- AlN (P63mc, wurtzite): Young's modulus (measured) 354 GPa
- Pd (99.5% commercial purity): Young's modulus (measured) 117 GPa
- Al2O3 (ceramic, 99.9 wt% pure, 298 K): Young's modulus (measured) 386 GPa
- Al2O3 (ceramic, medical-grade, >99.9% alumina, density >3.98 g/cm3): Young's modulus (measured) 380 GPa